## Al2O3 (R-3c, sapphire)
Measured results
unit cell: a = 4.76 Å, c = 12.99 Å

## Na (Im-3m, bcc, 293 K)
Measured results
unit cell: a = 4.29 Å

## EuGd2S4 (I-43d, Th3P4 type)
Measured results
unit cell: a = 8.5 Å

## FeSbO4 (P42/mnm, powder, rutile)
Measured results
unit cell: a = 4.64 Å, c = 3.08 Å

## LaNbO3 (powder, cubic, slight oxygen excess)
Measured results
unit cell: a = 4.02 Å

## LuF3 (orthorhombic YF3 type)
Measured results
unit cell: a = 6.15 Å, b = 6.76 Å, c = 4.47 Å

## CuInS2 (roquesite)
Measured results
unit cell: a = 5.51 Å, c = 11.05 Å

## Cu (fcc, 298 K)
Measured results
unit cell: a = 3.61 Å